formula	Young's modulus (measured) [GPa]
Nd	37.95
Cu (commercial purity, typical value)	117
ZrO2	185
CdTe (film, epilayer)	41.6
ZrO2 (polycrystal, monoclinic, 298 K)	244.2
KI (Fm-3m, rock salt, along [100])	25.5
Cu (polycrystal, rolled)	117.68
SiC (mirror blank material)	403
Fe (along [111])	279.12
MgAl2O4 (Fd-3m, ceramic, spinel, 293 K)	240
PbZr0.52Ti0.48O3 (film, mixed (110) and (111) texture, about 700 nm film on Pt/Ti/SiO2/Si)	132.7
SiC (polycrystal, 298 K)	402
Al2O3 (ceramic, α, 99.5% pure, about 0% porosity, 17 um grains)	372
Cu (Fm-3m, fcc, along [100])	66.7
Al2O3 (ceramic, typical matrix material value)	380
CoCrFeMnNi (200 K)	209
B4C (ceramic, hot pressed, minor secondary phases, porosity below 0.1%)	446
Mn80.1Ni19.9 (polycrystal, 293 K)	98
Ni	205.5
Fe (α (bcc), 298 K)	215
Al2O3 (298 K)	390
SiO2 (quartz, along a, 298 K)	76
Al (99.997% pure)	64.2
MgAl2O4 (ceramic, spinel, about 5% porosity)	237.9
Al2O3 (whisker)	496
Sn (293 K)	45
Cu (polycrystal, cold-drawn, approximate value, 298 K)	122.58
C (Fd-3m, diamond, typical value)	1050
Al2O3 (polycrystal, typical average value, 298 K)	380
TiB2 (polycrystal, purity > 98%, 773 K)	550
GeO2 (amorphous, 77 K)	45
Pt75P25 (amorphous, 293 K)	91.2